Experimental results

By experiment, one obtains for Sn (α, low temperature) a spin-orbit splitting of the valence band of 0.73 eV.

By experiment, one obtains for ZnSiP2 (I-42d, assuming usual interpretation of three bands, 300 K) a spin-orbit splitting of the valence band of 0.06 eV.

Measurements on GaAs (F-43m, zincblende) yield a spin-orbit splitting of the valence band of 0.34 eV.

Measurements on Si (Fd-3m, diamond) yield a spin-orbit splitting of the valence band of 0.0441 eV.

Measurements on BiI3 (from separation of n=1 exciton peaks A1 and B1, 77 K) yield a spin-orbit splitting of the valence band of 0.38 eV.

Measurements on CuAlS2 (chalcopyrite, 300 K) yield a spin-orbit splitting of the valence band of 0 eV.

By experiment, one obtains for Ge (298 K) a spin-orbit splitting of the valence band of 0.3 eV.

By experiment, one obtains for AlAs (cubic) a spin-orbit splitting of the valence band of 0.28 eV.

Measurements on Ge (Fd-3m, diamond, 300 K) yield a spin-orbit splitting of the valence band of 0.295 eV.